Experimental results

- N2 (P63/mmc, β, A3, 40 K): unit cell (measured) a = 4.04 Å, c = 6.62 Å
- Gd5Si2Ge2 (powder, monoclinic, P112_1/a setting, unique axis c): unit cell (measured) a = 7.58 Å, b = 14.8 Å, c = 7.78 Å
- MnFe2O4 (film, spinel, nanocrystalline film, about 700 nm thick): unit cell (measured) a = 8.43 Å
- Sr2MnMoO6 (cubic double perovskite): unit cell (measured) a = 7.98 Å